{"formula": "GaSb (direct)", "source": "measured", "band gap [eV]": 0.7}
{"formula": "AgInS2 (approximate)", "source": "measured", "band gap [eV]": 2.0}
{"formula": "ZnS (cubic, direct, 298 K)", "source": "measured", "band gap [eV]": 3.5}
{"formula": "CdTe (zincblende, direct, 300 K)", "source": "measured", "band gap [eV]": 1.5}
{"formula": "ZnTe (direct, near 0 K, 0 K)", "source": "measured", "band gap [eV]": 2.4}
{"formula": "CdTe (F-43m, zincblende, direct, 4 K)", "source": "measured", "band gap [eV]": 1.6}
{"formula": "PbSe (Fm-3m, direct, 4.2 K)", "source": "measured", "band gap [eV]": 0.1}
{"formula": "PbTe (direct, near 0 K, 0 K)", "source": "measured", "band gap [eV]": 0.2}
{"formula": "CdS (P63mc, wurtzite)", "source": "measured", "band gap [eV]": 2.5}
{"formula": "TlBr (film, polycrystalline)", "source": "measured", "band gap [eV]": 2.7}
{"formula": "KCl (from Wannier series limit, n=1 and 2 lines, optical exciton series)", "source": "measured", "band gap [eV]": 8.7}
{"formula": "Cu2ZnSnSe4 (film)", "source": "measured", "band gap [eV]": 0.9}
{"formula": "PbF2 (Fm-3m, CaF2 type, approximate)", "source": "measured", "band gap [eV]": 5.0}
{"formula": "AgGaS2 (I-42d, chalcopyrite)", "source": "measured", "band gap [eV]": 2.5}
{"formula": "InAs (zincblende, direct, 300 K)", "source": "measured", "band gap [eV]": 0.4}
{"formula": "Na3Sb (P63/mmc, α)", "source": "measured", "band gap [eV]": 1.1}